By experiment, one obtains for MgO (powder, fine-grained sample, 298 K) a unit cell of a = 4.21 Å.
By experiment, one obtains for LiEuO2 (β, orthorhombic) a unit cell of a = 11.4 Å, b = 5.34 Å, c = 3.47 Å.
Measurements on Pd2Al3 yield a unit cell of a = 4.21 Å, c = 5.15 Å.
Measurements on NiB (TlI type, Amma setting) yield a unit cell of a = 2.97 Å, b = 2.92 Å.
Measurements on CoSi2 (Fm-3m, fluorite, 298 K) yield a unit cell of a = 5.37 Å.
Measurements on Li5SiP3 (cubic, disordered fluorite-related) yield a unit cell of a = 5.85 Å.
Measurements on (NH4)2S2O8 yield a unit cell of a = 7.83 Å, b = 8.01 Å, c = 9.51 Å.
Measurements on XeF6 (phase I, monoclinic) yield a unit cell of a = 9.33 Å, b = 10.96 Å, c = 8.95 Å.